In the laboratory, Ca2Mg5Si8O22(OH)2 (at 589 nm, tremolite) shows a birefringence of 0.026.
According to lab measurements, SiO2 (α-cristobalite, average value for the natural mineral) has a birefringence of 0.003.
In the laboratory, NaAlSiO4 (nepheline) shows a birefringence of 0.004.
According to lab measurements, Tl2Zn(SO4)2(H2O)6 (at 589 nm, monoclinic Tutton's salt) has a birefringence of 0.0237.
In the laboratory, CaSO4(H2O)2 (at 589 nm, gypsum) shows a birefringence of 0.01.
In the laboratory, PbCO3 (Pnma, at 589 nm, cerussite) shows a birefringence of 0.274.
According to lab measurements, Zn2MnSiO4(OH)2 (hodgkinsonite) has a birefringence of 0.024.
According to lab measurements, Al2O3 (R-3c, at 589 nm, corundum, ruby and sapphire) has a birefringence of 0.008.
In the laboratory, TiO2 (P42/mnm, at 589 nm, rutile) shows a birefringence of 0.275.
In the laboratory, Be3Al2Si6O18 (beryl, hydrothermal synthetic emerald, Cr-doped) shows a birefringence of 0.005.
In the laboratory, Al2SiO5 (at 589 nm, sillimanite) shows a birefringence of 0.015.
In the laboratory, BaTiSi3O9 (P-6c2, benitoite, natural gem) shows a birefringence of 0.047.
In the laboratory, Zn2Fe(PO4)2(H2O)4 (at 589 nm, phosphophyllite) shows a birefringence of 0.021.
According to lab measurements, SiC (at 589 nm, α (4H or 6H)) has a birefringence of 0.043.
In the laboratory, BaB2O4 (R3c, β, approximate) shows a birefringence of 0.11.
According to lab measurements, CdSe (positive uniaxial) has a birefringence of 0.019.
According to lab measurements, BaSO4 (at 589 nm, barite) has a birefringence of 0.012.
In the laboratory, Al2SiO5 (at 589 nm, kyanite) shows a birefringence of 0.011.
In the laboratory, LiNbO3 (at 100 to 150 GHz, 300 K) shows a birefringence of 1.57.
According to lab measurements, CdSiP2 (I-42d, at 2066 nm, negative birefringence (ne < no), 300 K) has a birefringence of 0.051.
According to lab measurements, ZnCO3 (R-3c, at 589 nm, smithsonite) has a birefringence of 0.23.
According to lab measurements, MgAlBO4 (at 589 nm, sinhalite, natural gem) has a birefringence of 0.038.
In the laboratory, Al2O3 (R-3c, corundum, visible) shows a birefringence of 0.008.
In the laboratory, Al2O3 (R-3c, at 599580 nm, sapphire, at 500 GHz) shows a birefringence of 0.33922.